Values from experiment

| formula | core-level binding energy [eV], lab-measured |
|---|---|
| Pd (M5 (3d5/2), for Pd) | 335 |
| Fe (2p3/2, metal peak beneath thin passive film, for Fe) | 706.8 |
| CdTeO3 (powder, O 1s, pressed powder, sputter-cleaned, some reduced to CdTe, for O) | 530.2 |
| C3N4 (powder, graphitic, N 1s, bridging nitrogen N-(C)3, adventitious carbon at 284.6 eV, for N) | 399.6 |
| SiO2 (amorphous, film, Si 2p, water-washed surface, referenced to C 1s at 284.6 eV, for Si) | 102.9 |
| Re (4p3/2, for Re) | 445 |
| Sc (2p3/2, relative to Fermi level, for Sc) | 398.7 |
| BaF2 (Fm-3m, fluorite, 1s, charging and energy reference uncertain, for F) | 693.2 |
| Si3N4 (amorphous, 2p, amorphous phase in W-Si-N film with 2.6 at.% Si, for Si) | 101.8 |
| Cu2S (Cu 2p3/2, C 1s = 285 eV reference, for Cu) | 932.6 |
| Sn (Sn 3d5/2, for Sn) | 485 |
| Re (N5, for Re) | 260 |